Researchers measured Al2O3 (R-3c, sapphire, 298 K) and found that its heat capacity is 80 J/(mol K).

When MgCa(SiO3)2 (mean over range, 273 to 373 K) is measured, the heat capacity is 174 J/(mol K).

Researchers measured B (crystalline, 293 to 373 K) and found that its heat capacity is 13 J/(mol K).

Researchers measured KHF2 (298 K) and found that its heat capacity is 77 J/(mol K).

Researchers measured Ca2SiO4 (β (larnite), 298 K) and found that its heat capacity is 129 J/(mol K).

Researchers measured CuBr (α, 298.15 K) and found that its heat capacity is 55 J/(mol K).

When KBr (Fm-3m, B1, 298 K) is measured, the heat capacity is 54 J/(mol K).

Researchers measured Mn (alpha, 298 K) and found that its heat capacity is 26 J/(mol K).

When TiN (Fm-3m, rock-salt, 298 K) is measured, the heat capacity is 37 J/(mol K).

Researchers measured SiO2 (amorphous, fused quartz, 293 K) and found that its heat capacity is 41 J/(mol K).

Researchers measured Li (273 to 292 K) and found that its heat capacity is 24 J/(mol K).

When Nb (293 K) is measured, the heat capacity is 24 J/(mol K).

When CaMgSi2O6 (diopside, 273 K) is measured, the heat capacity is 149 J/(mol K).

Researchers measured Pb (Regnault 1840s value) and found that its heat capacity is 27 J/(mol K).

When Ag (99.9% purity, 293 K) is measured, the heat capacity is 25 J/(mol K).

When Zn (P63/mmc, hcp, 298 K) is measured, the heat capacity is 25 J/(mol K).

Researchers measured Mg (298 K) and found that its heat capacity is 24 J/(mol K).

When UB2 (298 K) is measured, the heat capacity is 56 J/(mol K).

When CuS (P63/mmc, covellite, 298 K) is measured, the heat capacity is 48 J/(mol K).

Researchers measured U (α, 293 K) and found that its heat capacity is 28 J/(mol K).

When P (white, 273 K) is measured, the heat capacity is 23 J/(mol K).

When Au (mean over 20-100 C, 293 to 373 K) is measured, the heat capacity is 25 J/(mol K).

Researchers measured Cu0.9933Sn0.0067 (polycrystal, 1.25 wt% Sn) and found that its heat capacity is 24 J/(mol K).

Researchers measured PuC0.84 (298 K) and found that its heat capacity is 47 J/(mol K).